Laboratory data

As measured, NaNO2 (at 589 nm, orthorhombic, least principal value) is found to have a refractive index of 1.3455.
As measured, MgCO3(H2O)5 (at 589 nm, lansfordite, middle principal value) is found to have a refractive index of 1.476.